Measured properties

composition & method & bond length [Å] \\
\hline
NH4Ag(SCN)2 (P21/c, within SCN ion, for S-C) & experiment & 1.707 \\
RbH3(SeO3)2 (P212121, I, Se(1)-O(5) bond, for Se-O, 298 K) & experiment & 1.644 \\
CoF2 (P42/mnm, rutile, mean over the MX6 octahedron, for Co-F) & experiment & 2.04 \\
TlPO4 (2 shorter bonds of distorted TlO6 octahedron, for Tl-O) & experiment & 2.02 \\